Measured properties

Researchers measured Re (P63/mmc, hcp) and found that its elastic constant C33 is 683 GPa. When CdGeAs2 (tetragonal, 298 K) is measured, the elastic constant C33 is 83.4 GPa. When TeO2 (P41212, paratellurite) is measured, the elastic constant C33 is 105.8 GPa. When Te (trigonal, constant electric field) is measured, the elastic constant C33 is 72.2 GPa. When Al2O3 (R-3c, α (sapphire)) is measured, the elastic constant C33 is 499 GPa. Researchers measured LiGaO2 (mm2) and found that its elastic constant C33 is 155 GPa. Researchers measured Zr (P63/mmc, α) and found that its elastic constant C33 is 164.9 GPa. When NbO2 (low-temperature phase (distorted rutile), low temperature) is measured, the elastic constant C33 is 388 GPa. Researchers measured Y (P63/mmc, hcp, 400 K) and found that its elastic constant C33 is 76.4 GPa. When Cd (P63/mmc, hcp, 298 K) is measured, the elastic constant C33 is 51.1 GPa. Researchers measured CaCO3 (calcite, 298 K) and found that its elastic constant C33 is 80.1 GPa. When TeO2 (paratellurite, 298 K) is measured, the elastic constant C33 is 108.5 GPa.